{"formula": "AlN (hexagonal, from single-crystal elastic constants, elastic)", "source": "measured", "Debye temperature [K]": 903}
{"formula": "Ga (rhombic, from data near half the Debye temperature, calorimetric)", "source": "measured", "Debye temperature [K]": 240}
{"formula": "Al (Bloch-Grüneisen fit to resistivity, resistivity)", "source": "measured", "Debye temperature [K]": 395}
{"formula": "In (tetragonal, elastic, 0 K)", "source": "measured", "Debye temperature [K]": 111}
{"formula": "Cd", "source": "measured", "Debye temperature [K]": 186}
{"formula": "Li (low-temperature limit, from T^3 specific heat, calorimetric)", "source": "measured", "Debye temperature [K]": 344}
{"formula": "Mg2SiO4 (spinel, from room-temperature elastic moduli, elastic, 298 K)", "source": "measured", "Debye temperature [K]": 904}
{"formula": "KNa3Al4Si4O16 (nepheline, hexagonal, Hill average of single-crystal stiffnesses, elastic, 298 K)", "source": "measured", "Debye temperature [K]": 497.7}
{"formula": "Fe (bcc, from cutoff of phonon density of states)", "source": "measured", "Debye temperature [K]": 417}
{"formula": "LiF (low-temperature T^3 limit, calorimetric)", "source": "measured", "Debye temperature [K]": 730}
{"formula": "Y2.7Ce0.3Fe5O12 (Ia-3d, garnet, Mössbauer Debye temperature of octahedral 16a Fe site only, for Fe)", "source": "measured", "Debye temperature [K]": 380}
{"formula": "Zn (low temperature limit)", "source": "measured", "Debye temperature [K]": 327}